Laboratory data

Ag (film, at 300 nm, 298 K) by measurement -> extinction coefficient 0.8
Se (at 633 nm, in the basal plane) by measurement -> extinction coefficient 0.6
TaSi2 (P6222, at 400 nm, C40, along c) by measurement -> extinction coefficient 2.472
Cu0.735Ni0.265 (at 589.3 nm, composition converted from 25 vol% Ni) by measurement -> extinction coefficient 3.46
PbTe (at 193 nm, 298 K) by measurement -> extinction coefficient 0.93
TaSi2 (P6222, at 619.9 nm, C40, along c) by measurement -> extinction coefficient 2.404
LiF (at 83.21 nm) by measurement -> extinction coefficient 0.71
IrO2 (at 600 nm, in the basal plane) by measurement -> extinction coefficient 0.8
HfSi2 (film, at 193.7 nm, polycrystalline film) by measurement -> extinction coefficient 2.038
SiO2 (film, at 193 nm, ion beam sputtered) by measurement -> extinction coefficient 0.001
Si (amorphous, at 632.8 nm) by measurement -> extinction coefficient 0.422
PbSe (at 632.8 nm) by measurement -> extinction coefficient 3.032
Au (film, at 1.945 nm) by measurement -> extinction coefficient 0.00268
Bi (at 488 nm) by measurement -> extinction coefficient 2.6
Ce (at 578 nm, in vacuum) by measurement -> extinction coefficient 2.58
W (at 124 nm) by measurement -> extinction coefficient 1.34
Ti (film, at 436 nm) by measurement -> extinction coefficient 2.85
Al2O3 (ceramic, at 1e+06 nm, at 300 GHz, partly sample-dependent) by measurement -> extinction coefficient 0.002
InSb (at 182 nm) by measurement -> extinction coefficient 1.61
InP (at 20660 nm) by measurement -> extinction coefficient 0.0146
SiO (amorphous, at 619.9 nm) by measurement -> extinction coefficient 0.012
Ag (at 30.99 nm, 298 K) by measurement -> extinction coefficient 0.368
Ti (film, at 546 nm) by measurement -> extinction coefficient 3.33
Cs3Sb (at 1064 nm) by measurement -> extinction coefficient 0.0434
Au (film, at 3.136 nm) by measurement -> extinction coefficient 0.00615
Cu (at 578 nm, bulk sample) by measurement -> extinction coefficient 2.8923
Au (at 1000 nm) by measurement -> extinction coefficient 6.7
Al (film, at 560 nm, approximate) by measurement -> extinction coefficient 6.85
Au (at 1937.5 nm) by measurement -> extinction coefficient 13.43
As2Se3 (at 20000 nm, along c) by measurement -> extinction coefficient 0.0018
Au (film, at 1938 nm) by measurement -> extinction coefficient 13.78
GaAs (at 193 nm) by measurement -> extinction coefficient 2.02